[experimental] Al2O3 (along c, 1073 K): linear thermal expansion coefficient = 8.8 10⁻⁶/K
[experimental] NdBa0.5Sr0.5Co2O5 (P4/mmm, ceramic, tetragonal layered double perovskite, oxygen content 5+delta; includes oxygen loss on heating, 308 to 1173 K): linear thermal expansion coefficient = 24.28 10⁻⁶/K
[experimental] TiB2 (ceramic, hot pressed): linear thermal expansion coefficient = 8.2 10⁻⁶/K
[experimental] Lu3Al5O12 (Ia-3d, garnet): linear thermal expansion coefficient = 9.3 10⁻⁶/K
[experimental] Ge (Fd-3m, diamond, mean value, 99.9% purity, 503 to 723 K): linear thermal expansion coefficient = 7.3 10⁻⁶/K
[experimental] LiTaO3 (above Curie temperature, along a): linear thermal expansion coefficient = 21 10⁻⁶/K
[experimental] TiO2 (P42/mnm, ceramic, rutile): linear thermal expansion coefficient = 10 10⁻⁶/K
[experimental] SiO2 (amorphous, fused silica, mean coefficient): linear thermal expansion coefficient = 0.5 10⁻⁶/K
[experimental] Ce (4 K): linear thermal expansion coefficient = -3 10⁻⁶/K
[experimental] Cu (commercial-purity copper): linear thermal expansion coefficient = 17.3 10⁻⁶/K
[experimental] TiC (Fm-3m, NaCl type, 298 to 773 K): linear thermal expansion coefficient = 7.15 10⁻⁶/K
[experimental] Al2O3 (FP alumina fibre, along fibre axis): linear thermal expansion coefficient = 8.5 10⁻⁶/K
[experimental] Pt (Fm-3m, fcc, 298 to 1273 K): linear thermal expansion coefficient = 10.45 10⁻⁶/K
[experimental] Zn (along c, 270 K): linear thermal expansion coefficient = 64.1 10⁻⁶/K
[experimental] Cd (P63/mmc, hcp, along a, 293 K): linear thermal expansion coefficient = 21.4 10⁻⁶/K
[experimental] Sn: linear thermal expansion coefficient = 22.97 10⁻⁶/K